Experimental results

| compound | electron mobility [cm²/(V s)], measured |
|---|---|
| Hg3Te2I2 | 10 |